Reported measurements

Pb (commercial purity) by measurement -> density 11.35 g/cm³
Ge7Sb2Te10 (trigonal, calculated from X-ray cell) by measurement -> density 6.314 g/cm³
TlLa5Se8 (I-43d, Th3P4 type) by measurement -> density 6.64 g/cm³
Cu3(MoO4)2(OH)2 (P21/c, lindgrenite, measured specific gravity) by measurement -> density 4.26 g/cm³
Ti (polycrystal, drawn wire) by measurement -> density 4.51 g/cm³
Ca2Al2SiO6(OH)2 (bicchulite) by measurement -> density 2.75 g/cm³
Na2Al2Si3O10(H2O)2 (Fdd2, natrolite, specific gravity) by measurement -> density 2.25 g/cm³
C (graphite, given as specific gravity) by measurement -> density 2.3 g/cm³